{"formula": "B4C (average of two sources, 298 K)", "source": "measured", "shear modulus [GPa]": 186.5}
{"formula": "BeO (P63mc, bromellite)", "source": "measured", "shear modulus [GPa]": 162}
{"formula": "Ni", "source": "measured", "shear modulus [GPa]": 72}
{"formula": "Fe0.91Si0.09 (cubic, Hill average from single-crystal moduli, 298 K)", "source": "measured", "shear modulus [GPa]": 80.1}
{"formula": "Dy2O3 (Ia-3, polycrystal, Mn2O3 type, 298 K)", "source": "measured", "shear modulus [GPa]": 64.4}
{"formula": "Ir (Fm-3m, fcc)", "source": "measured", "shear modulus [GPa]": 214}
{"formula": "Al2SiO5 (andalusite, Voigt average from single-crystal constants)", "source": "measured", "shear modulus [GPa]": 100.4}
{"formula": "ZnO (P63mc, wurtzite, Voigt average from measured single-crystal stiffnesses)", "source": "measured", "shear modulus [GPa]": 46}
{"formula": "Mn3Al2Si3O12 (spessartite, garnet, 95 mol% spessartite, 298 K)", "source": "measured", "shear modulus [GPa]": 96.3}
{"formula": "CaCO3 (R-3c, calcite, isotropic aggregate value)", "source": "measured", "shear modulus [GPa]": 29}
{"formula": "Al (typical textbook value)", "source": "measured", "shear modulus [GPa]": 25}
{"formula": "TiB2 (polycrystal)", "source": "measured", "shear modulus [GPa]": 259}
{"formula": "Au ((111) face, relaxed modulus for {111}<11-2> slip system, derived from measured elastic constants, not polycrystal average, along [11-2])", "source": "measured", "shear modulus [GPa]": 20.9}
{"formula": "MgAl2O4 (spinel, isotropic mean value for mineral)", "source": "measured", "shear modulus [GPa]": 116.5}
{"formula": "Y3Al5O12 (Ia-3d, (111) face, garnet, Nd-doped laser crystal)", "source": "measured", "shear modulus [GPa]": 113.8}
{"formula": "V2O3 (R-3c, α-Al2O3 type (trigonal), Hill average, 273 K)", "source": "measured", "shear modulus [GPa]": 80.18}
{"formula": "W (Im-3m, bcc)", "source": "measured", "shear modulus [GPa]": 152}
{"formula": "Zn (polycrystal, 298 K)", "source": "measured", "shear modulus [GPa]": 41}
{"formula": "Al2O3", "source": "measured", "shear modulus [GPa]": 151}
{"formula": "Al2O3 (R-3c, corundum, isotropic average, 298 K)", "source": "measured", "shear modulus [GPa]": 163.2}
{"formula": "Mg2GeO4 (Fd-3m, spinel, 298 K)", "source": "measured", "shear modulus [GPa]": 110}
{"formula": "MgO", "source": "measured", "shear modulus [GPa]": 131}
{"formula": "SiC (ceramic, alpha, sintered, nearly fully dense, B and C sintering aids, 298 K)", "source": "measured", "shear modulus [GPa]": 180}
{"formula": "Al2O3 (ceramic, density 3.9 g/cm3)", "source": "measured", "shear modulus [GPa]": 160}
{"formula": "CaCO3 (R-3c, calcite, aggregate average from elastic constants)", "source": "measured", "shear modulus [GPa]": 32.8}
{"formula": "PbF2 (Fm-3m, fluorite, Hill average of single-crystal elastic constants, 298 K)", "source": "measured", "shear modulus [GPa]": 22.43}
{"formula": "Al (polycrystal, average value, also for its alloys)", "source": "measured", "shear modulus [GPa]": 27.6}
{"formula": "KPb2Cl5 (P21/c, monoclinic, G55 component)", "source": "measured", "shear modulus [GPa]": 11.1}
{"formula": "Al (Fm-3m, polycrystal, A1 (fcc))", "source": "measured", "shear modulus [GPa]": 27.2}
{"formula": "Dy (polycrystal, 298 K)", "source": "measured", "shear modulus [GPa]": 25.5}
{"formula": "CaGeO3 (perovskite, isotropic aggregate)", "source": "measured", "shear modulus [GPa]": 109}
{"formula": "Rh (fcc)", "source": "measured", "shear modulus [GPa]": 147}